Values from experiment

SmTiO3 (perovskite, canted) by measurement -> magnetic order antiferromagnetic
CdCr2O4 (normal spinel, weakly incommensurate spiral, tetragonally distorted below Néel temperature) by measurement -> magnetic order antiferromagnetic